Values from experiment

[experimental] Zn (cast, 298 K): heat capacity = 25.2 J/(mol K)
[experimental] Cr7C3 (298.15 K): heat capacity = 209 J/(mol K)
[experimental] Cu (293 K): heat capacity = 24.27 J/(mol K)
[experimental] InN (P63mc, wurtzite, 300 K): heat capacity = 41.2 J/(mol K)
[experimental] Ni (Fm-3m, fcc): heat capacity = 26.07 J/(mol K)
[experimental] BeBr2 (298 K): heat capacity = 69.4 J/(mol K)
[experimental] Cr (291.1 K): heat capacity = 23.19 J/(mol K)
[experimental] Ag2S (273 K): heat capacity = 74.7 J/(mol K)
[experimental] SiO2 (amorphous, fused quartz, 293 K): heat capacity = 43.8 J/(mol K)
[experimental] Bi (mean over range, 282 to 375 K): heat capacity = 26.1 J/(mol K)
[experimental] Y2O3: heat capacity = 99.27 J/(mol K)
[experimental] SiC (F-43m, β, cubic, 298 K): heat capacity = 26.86 J/(mol K)
[experimental] Au: heat capacity = 26.06 J/(mol K)
[experimental] ZrO2 (α, 298.15 K): heat capacity = 56.15 J/(mol K)
[experimental] Nd3Se4 (298.15 K): heat capacity = 187.06 J/(mol K)
[experimental] K3Al5(PO4)8H6(H2O)18 (potassium taranakite, 298 K): heat capacity = 1482.4 J/(mol K)